Reported measurements

[experimental] Tl2Zn(SO4)2(H2O)6 (at 589 nm, middle principal value): refractive index = 1.6093
[experimental] AgCl (infrared window data): refractive index = 2
[experimental] Rb3ZnBr5 (at 589 nm): refractive index = 1.656
[experimental] NH4Dy(SO4)2(H2O)4 (n_x of biaxial crystal, least principal value): refractive index = 1.543
[experimental] SiO2 (at 589 nm, cristobalite, single listed index): refractive index = 1.48
[experimental] FeTa2O6 (at 671 nm, tapiolite, natural mineral, Li light, in the basal plane): refractive index = 2.27
[experimental] Ca2Mg5Si8O22(OH)2 (at 589 nm, tremolite, middle principal value): refractive index = 1.61
[experimental] Al2O3 (sapphire, 0.1 at.% Ti-doped, in the basal plane, 298 K): refractive index = 1.763